Experimental results

compound & method & breakdown field [MV/cm] \\
\hline
C (Fd-3m, diamond, CVD diamond) & experiment & 10 \\
SiO2 (amorphous, film, mean, rapid thermal oxide 1150 C 20 s, argon annealed 1200 C 60 s) & experiment & 12 \\
SiO2 (bulk material) & experiment & 6.5 \\
SiO2 (amorphous, quartz glass, transparent quartz glass, 473 K) & experiment & 0.32 \\
SiC (4H, approximate critical field, doping-dependent) & experiment & 2 \\
C (Fd-3m, diamond, natural diamond) & experiment & 3.5 \\
KAl3Si3O10(OH)2 (muscovite, 0.002 cm thick, 293 K) & experiment & 10 \\
SiC (P63mc, 4H, low doping, below 1e15 cm-3) & experiment & 2.4 \\